Laboratory data

composition & method & resistivity [μΩ cm] \\
\hline
La1.8Sr0.2CuO4 (film, in the basal plane, 100 K) & experiment & 160 \\
MoSi2 (I4/mmm, tetragonal, 295 K) & experiment & 21.5 \\
TiB2 (298 K) & experiment & 6.6 \\
Pt0.566Cu0.434 (Pt-20 wt% Cu) & experiment & 82.5 \\
Cr (bcc) & experiment & 12.8 \\
Cu0.683Ni0.317 (70 wt% Cu, 350 K) & experiment & 36.85 \\
Zr (hcp) & experiment & 44 \\
Pt (293 K) & experiment & 9.9 \\
Ti50Be40Zr10 (amorphous, melt-spun type ribbon, absolute accuracy 15%, 77 K) & experiment & 262.2 \\
Cu (373 K) & experiment & 2.32 \\
Al (Fm-3m, fcc, 99.996% purity, 293 K) & experiment & 2.67 \\
Pt0.949Ir0.051 (composition converted from weight percent) & experiment & 19 \\
TaN (300 K) & experiment & 198 \\
Yb (298 K) & experiment & 27 \\
Ir & experiment & 5.05 \\
Au0.748Pt0.252 & experiment & 28 \\
Au (intrinsic part, residual resistivity subtracted, 800 K) & experiment & 6.742 \\
Ni (Fm-3m, fcc, 1273 K) & experiment & 48.3 \\
Be (polycrystal, 273 K) & experiment & 2.7 \\
Cu6O8InCl (300 K) & experiment & 8000 \\
ZrC (Fm-3m, B1) & experiment & 42 \\
Fe (273 K) & experiment & 8.64 \\
Fe0.45Al0.55 (film, approximate, 500 Å epitaxial layer on AlAs/InAlAs/InP) & experiment & 60 \\
Cu0.879Au0.121 (350 K) & experiment & 7.64 \\
Na (273 K) & experiment & 4.35 \\
K (308.65 K) & experiment & 7.32 \\
Nb (Im-3m, bcc, 295 K) & experiment & 14.5 \\
Ni0.805Fe0.159Mo0.016Cr0.020 (Mo-Cr-Permalloy, converted from wt.%) & experiment & 64 \\
Yb (fcc, 298 K) & experiment & 25 \\
Rh (300 K) & experiment & 5.03 \\
Au0.867Cr0.073Pd0.060 (293 K) & experiment & 36.9 \\
Au (600 K) & experiment & 4.85 \\